{"formula": "Ca10(SiO4)3(SO4)3Cl2 (chlorellestadite, hexagonal)", "source": "measured", "unit cell": "a = 9.688 Å"}
{"formula": "Ni2Si (orthorhombic)", "source": "measured", "unit cell": "c = 7.036 Å"}
{"formula": "NiS (P63/mmc, α, NiAs type, 298 K)", "source": "measured", "unit cell": "a = 3.439 Å, c = 5.351 Å"}
{"formula": "NH4H2PO4 (KDP type, 298 K)", "source": "measured", "unit cell": "a = 7.501 Å, c = 7.549 Å"}
{"formula": "Li (Im-3m, bcc)", "source": "measured", "unit cell": "a = 3.491 Å"}
{"formula": "K7.56Tl3.8(H2O)22.46Si24Al12O72 (P6/mmm, powder, perlialite (LTL zeolite), refined composition of natural sample)", "source": "measured", "unit cell": "a = 18.543 Å, c = 7.531 Å"}
{"formula": "TaP (I41md, body-centered tetragonal)", "source": "measured", "unit cell": "a = 3.318 Å, c = 11.347 Å"}
{"formula": "Co4Nb3B7", "source": "measured", "unit cell": "a = 3.202 Å, b = 18.432 Å, c = 8.917 Å"}
{"formula": "MnSeO4 (α, NiSO4 type)", "source": "measured", "unit cell": "c = 6.848 Å"}
{"formula": "NaSn16Pb2SbTe20 (polycrystal, cubic)", "source": "measured", "unit cell": "a = 6.378 Å"}
{"formula": "La (Im-3m, polycrystal, bcc, 1151 K)", "source": "measured", "unit cell": "a = 4.26 Å"}
{"formula": "Y2Co14B", "source": "measured", "unit cell": "a = 8.581 Å, c = 11.711 Å"}
{"formula": "Ca4MgB12As2O28(H2O)18 (teruggite)", "source": "measured", "unit cell": "c = 6.25 Å"}
{"formula": "HfLa2Se5 (orthorhombic)", "source": "measured", "unit cell": "a = 11.919 Å, b = 7.68 Å, c = 8.524 Å"}
{"formula": "SrCoP2O7 (form I, alpha-Ca2P2O7 type)", "source": "measured", "unit cell": "a = 5.316 Å, b = 8.257 Å, c = 12.675 Å"}
{"formula": "Fe4N (Pm-3m, E2_1 cubic)", "source": "measured", "unit cell": "a = 3.795 Å"}
{"formula": "CoFe2O4", "source": "measured", "unit cell": "a = 8.38 Å"}
{"formula": "ScFeGe (ZrNiAl type)", "source": "measured", "unit cell": "a = 6.547 Å"}
{"formula": "V4.92(PO4)4(OH)2.76(H2O)1.24(H2O)1.32 (I41/amd)", "source": "measured", "unit cell": "a = 5.181 Å, c = 12.933 Å"}
{"formula": "Ni2B (I4/mcm, CuAl2 type)", "source": "measured", "unit cell": "a = 4.993 Å, c = 4.249 Å"}
{"formula": "YbFe2Ge2 (I4/mmm, CeAl2Ga2 type)", "source": "measured", "unit cell": "a = 3.924 Å, c = 10.503 Å"}
{"formula": "Fe3O4 (magnetite, monoclinic low-temperature phase, 84 K)", "source": "measured", "unit cell": "a = 11.888 Å, b = 11.847 Å, c = 16.773 Å"}
{"formula": "W2N (face-centered cubic)", "source": "measured", "unit cell": "a = 4.118 Å"}
{"formula": "NaVS2", "source": "measured", "unit cell": "a = 3.566 Å"}
{"formula": "Ti2.67S4 (P63mc, 4H)", "source": "measured", "unit cell": "c = 11.432 Å"}
{"formula": "Ca7Ba6(CO3)13 (R3, benstonite, mineral with some Mg on Ca sites)", "source": "measured", "unit cell": "a = 18.28 Å, c = 8.653 Å"}
{"formula": "Sr0.7Ca0.3CuO2 (P4/mmm, infinite layer)", "source": "measured", "unit cell": "a = 3.902 Å, c = 3.35 Å"}
{"formula": "LiFe0.97Al0.02PO4 (powder, olivine)", "source": "measured", "unit cell": "a = 10.326 Å, b = 6.007 Å, c = 4.698 Å"}
{"formula": "Ba3NaSi2B7O16(OH)4 (garrelsite)", "source": "measured", "unit cell": "a = 14.65 Å, b = 8.48 Å, c = 13.46 Å"}
{"formula": "Tl8GeTe5 (monoclinic)", "source": "measured", "unit cell": "a = 15.89 Å, b = 8.98 Å, c = 8.95 Å"}
{"formula": "CuZn2AlTe4 (F-43m, sphalerite)", "source": "measured", "unit cell": "a = 6.043 Å"}
{"formula": "Ho2(SO4)3(H2O)8 (monoclinic)", "source": "measured", "unit cell": "a = 18.197 Å, b = 6.7 Å, c = 13.464 Å"}